{"formula": "HgS (hypercinnabar, 25 g load)", "source": "experimental", "Vickers hardness [kgf/mm²]": 51.5}
{"formula": "TiC (HV1, mean value)", "source": "experimental", "Vickers hardness [kgf/mm²]": 3500}
{"formula": "Sn", "source": "experimental", "Vickers hardness [kgf/mm²]": 15}
{"formula": "Mo2C", "source": "experimental", "Vickers hardness [kgf/mm²]": 1627}
{"formula": "Ti1.5ZrVNb (bcc)", "source": "experimental", "Vickers hardness [kgf/mm²]": 383.1}
{"formula": "Mg0.9917Y0.0083 (polycrystal, cast and solution heat treated, before deformation, 298 K)", "source": "experimental", "Vickers hardness [kgf/mm²]": 48}
{"formula": "Dy (10 kg load)", "source": "experimental", "Vickers hardness [kgf/mm²]": 42}
{"formula": "Al2O3 (ceramic, hexagonal)", "source": "experimental", "Vickers hardness [kgf/mm²]": 2000}